Laboratory data

K (low reliability, 83 K) | measured | elastic constant C44 2.6 GPa
SrO | measured | elastic constant C44 58 GPa